In the laboratory, Al (for Al) shows a vacancy formation energy of 0.69 eV.
In the laboratory, Ni shows a vacancy formation energy of 1.7 eV.
According to lab measurements, CeO2 (reduction enthalpy, releasing 1/2 O2, for O) has a vacancy formation energy of 4.2 eV.
In the laboratory, Au (for Au) shows a vacancy formation energy of 0.94 eV.
In the laboratory, Cd (for Cd) shows a vacancy formation energy of 0.39 eV.
According to lab measurements, Pt (fcc) has a vacancy formation energy of 1.5 eV.
In the laboratory, Au (extrapolated to zero specimen radius) shows a vacancy formation energy of 0.98 eV.
In the laboratory, Au (single vacancy; centre of several quenching determinations) shows a vacancy formation energy of 0.98 eV.
According to lab measurements, Mo has a vacancy formation energy of 3.2 eV.
In the laboratory, Cu0.656Zn0.344 (α (fcc), effective formation enthalpy, 35 mass% Zn) shows a vacancy formation energy of 0.89 eV.
In the laboratory, Ag (Fm-3m, fcc) shows a vacancy formation energy of 1 eV.
According to lab measurements, Si (high-purity bulk, sealed in hydrogen atmosphere) has a vacancy formation energy of 4 eV.